Reported measurements

compound	thermal conductivity (lab-measured) [W/(m K)]
Cu0.903Zn0.097 (Fm-3m, α (fcc))	188